Task: give the experimental result for Ca0.9Gd2.1Sn0.9Fe4.1O12 (garnet, octahedral a site, for Sn, 290 K).
Answer: hyperfine field 30 kOe

Q: What hyperfine field has been measured for MnB (lower-frequency line of two, for Mn, 300 K)?
A: 193 kOe.

Task: give the experimental result for Fe2O3 (hematite, Fe3+, in multiphase sample, possibly slightly Nb-doped, for Fe, 298 K).
Answer: hyperfine field 518 kOe

Q: What hyperfine field has been measured for Y2Fe17 (P63/mmc, Th2Ni17 type, 6c-equivalent site, for Fe, 85 K)?
A: 350 kOe.

Task: give the experimental result for Ca0.9Y2.1Sn0.9Fe4.1O12 (garnet, octahedral a site, for Sn, 77 K).
Answer: hyperfine field 135 kOe

Q: What hyperfine field has been measured for Fe3B7O13Br (trigonal boracite, site A, for Fe, 4.2 K)?
A: 150 kOe.

Task: give the experimental result for MnB (for B, 300 K).
Answer: hyperfine field 24 kOe

Q: What hyperfine field has been measured for Fe2O3 (α (hematite), for Fe)?
A: 515 kOe.

Task: give the experimental result for GdNi3 (hexagonal site, for Gd, 4.2 K).
Answer: hyperfine field 138 kOe

Q: What hyperfine field has been measured for Mn2Sn (for Sn, 0 K)?
A: 128 kOe.

Q: What hyperfine field has been measured for Fe2O3 (maghemite (γ, spinel), tetrahedral (A) site, for Fe)?
A: 488 kOe.

Q: What hyperfine field has been measured for FeS (troilite, for Fe)?
A: 310 kOe.

Task: give the experimental result for La2CuO4 (57Fe from dilute 57Co dopant, oxygen-deficient La2CuO4-y, field in basal plane, for Fe, 78 K).
Answer: hyperfine field 460 kOe

Q: What hyperfine field has been measured for Fe3(PO4)2(H2O)4 (Fe site 1, for Fe, 4.2 K)?
A: 203 kOe.

Q: What hyperfine field has been measured for FeN0.116 (martensite, Fe site without N neighbour, for Fe, 80 K)?
A: 340 kOe.

Task: give the experimental result for Ni (Fe-57 impurity in Ni host, for Fe, 0 K).
Answer: hyperfine field 280 kOe

Task: give the experimental result for Co (Ni impurity in Co host, for Ni, 77 K).
Answer: hyperfine field 189 kOe

Task: give the experimental result for Fe3(PO4)2(H2O)8 (Fe site 2, for Fe, 5 K).
Answer: hyperfine field 135 kOe

Task: give the experimental result for Ti0.72Fe2.28O4 (Fd-3m, spinel, Fe3+, subspectrum 1, for Fe, 4.2 K).
Answer: hyperfine field 494 kOe

Q: What hyperfine field has been measured for Pd2MnSb (dilute Te impurity at Sb site, for Te, 4.2 K)?
A: 857 kOe.

Q: What hyperfine field has been measured for EuFeO3 (orthoferrite, extrapolated to 0 K, for Fe)?
A: 552 kOe.

Task: give the experimental result for Y3Fe5O12 (high-pressure phase, octahedral site, for Fe, 4.2 K).
Answer: hyperfine field 542 kOe

Task: give the experimental result for CuCr2Se4 (Fd-3m, spinel, for Cu, 77 K).
Answer: hyperfine field 71 kOe

Task: give the experimental result for Fe2O3 (R-3c, powder, hematite, near-surface layers, for Fe, 298 K).
Answer: hyperfine field 516 kOe

Task: give the experimental result for Fe (dilute implanted Xe impurity, intermediate-field site, radiation-damaged, for Xe, 4.2 K).
Answer: hyperfine field 1200 kOe

Q: What hyperfine field has been measured for CrBr3 (center of quadrupole triplet, for Cr, 0 K)?
A: 241 kOe.

Task: give the experimental result for MnF2 (near 0 K, for F).
Answer: hyperfine field 40 kOe

Q: What hyperfine field has been measured for CoTiO3 (R-3, ilmenite, Fe2+ dopant in host, for Fe, 4.2 K)?
A: 112 kOe.

Q: What hyperfine field has been measured for CrCl3 (for Cr, 0 K)?
A: 263 kOe.

Q: What hyperfine field has been measured for EuRu4P12 (Im-3, powder, filled skutterudite, Eu2+ site, for Eu, 4.2 K)?
A: 398 kOe.

Q: What hyperfine field has been measured for Mn0.59Fe2.41O4 (for Fe)?
A: 477 kOe.

Task: give the experimental result for Mn0.2Zn0.8Fe2O4 (B site, fitted pattern 3, in 50 kOe applied field, for Fe, 15 K).
Answer: hyperfine field 438 kOe